As measured, CoSi2 (film, furnace-annealed film) is found to have a resistivity of 18 μΩ cm. As measured, Fe (conductivity, reference value at 0 C, 273 K) is found to have a resistivity of 8.865 μΩ cm. As measured, Ti (ideal part, residual resistivity subtracted, 77 K) is found to have a resistivity of 5.09 μΩ cm. As measured, ZrB2 is found to have a resistivity of 6 μΩ cm. As measured, Ag (conductivity, rounded to integer) is found to have a resistivity of 1.61 μΩ cm. As measured, Zn (hexagonal, along c, 273 K) is found to have a resistivity of 5.58 μΩ cm. C6Li (stage 1, along c, 300 K) was studied experimentally, and its resistivity equals 55.6 μΩ cm. As measured, HfSi2 (film, approximate, thin film) is found to have a resistivity of 45 μΩ cm. As measured, Os (hexagonal) is found to have a resistivity of 9.52 μΩ cm. W (bcc, 273 K) was studied experimentally, and its resistivity equals 5.3 μΩ cm. As measured, Co (conductivity, rounded to integer) is found to have a resistivity of 5.88 μΩ cm. Pb (411.2 K) was studied experimentally, and its resistivity equals 30.8 μΩ cm. As measured, Ni (99.8% pure, 298 K) is found to have a resistivity of 8 μΩ cm. Cu (polycrystal, conductivity, soft copper) was studied experimentally, and its resistivity equals 1.67 μΩ cm. SNBr0.4 (brominated polymeric (SN)x, quasi-one-dimensional conductor, 298 K) was studied experimentally, and its resistivity equals 25 μΩ cm. As measured, W2B5 (Mo2B5 type, hexagonal D8h, nominal formula, boron-deficient W2B5-x) is found to have a resistivity of 19 μΩ cm. PrB4 (300 K) was studied experimentally, and its resistivity equals 40.3 μΩ cm. HfC (Fm-3m, fcc B1, 293 K) was studied experimentally, and its resistivity equals 50 μΩ cm. Cu0.2281Pd0.7719 (273 K) was studied experimentally, and its resistivity equals 36.52 μΩ cm. Cr (Im-3m, bcc) was studied experimentally, and its resistivity equals 13.2 μΩ cm. Cu77Ag8P15 (amorphous) was studied experimentally, and its resistivity equals 136 μΩ cm. As measured, Cs (293 K) is found to have a resistivity of 20.9 μΩ cm. As measured, TiB (film, deposited film, may depend on deposition, 293 K) is found to have a resistivity of 40 μΩ cm. As measured, U3Si (epsilon, body-centred tetragonal, unirradiated, 73 K) is found to have a resistivity of 23 μΩ cm. Al (fcc, 293 K) was studied experimentally, and its resistivity equals 2.6548 μΩ cm. Pa was studied experimentally, and its resistivity equals 18 μΩ cm. Zn (455 K) was studied experimentally, and its resistivity equals 10.37 μΩ cm. As (in the basal plane, 293 K) was studied experimentally, and its resistivity equals 25.5 μΩ cm. As measured, Ti (polycrystal, commercially pure, 298 K) is found to have a resistivity of 55 μΩ cm. Cu (commercial purity, grade T2) was studied experimentally, and its resistivity equals 1.72 μΩ cm. CrSi (cubic) was studied experimentally, and its resistivity equals 143 μΩ cm. Nd (polycrystal, 573.2 K) was studied experimentally, and its resistivity equals 93 μΩ cm.